Reported measurements

Experiment gives NiSO4 (Cmcm, orthorhombic) a Néel temperature of 37 K. Experiments find that Ce(Os0.7Fe0.3)2Al10 (Cmcm, polycrystal, YbFe2Al10 type, transition T0, continuous with antiferromagnetic CeOs2Al10) has a Néel temperature of 25 K. Experiments find that KFe1.5Se2 (122 phase, rhombus iron vacancy order) has a Néel temperature of 280 K. Experiment gives Li2CoGeO4 a Néel temperature of 13.5 K. Experiment gives Dy2S3 (Pnma, α, lower of two successive transitions) a Néel temperature of 6.4 K. Experiment gives NdMn2Ge1.6Si0.4 (I4/mmm, polycrystal, ThCr2Si2 type, paramagnetic to intralayer antiferromagnetic, approximate) a Néel temperature of 430 K. Experiment gives KEr(MoO4)2 a Néel temperature of 0.95 K. Experiment gives NdMnO3 (Mn sublattice ordering) a Néel temperature of 85 K.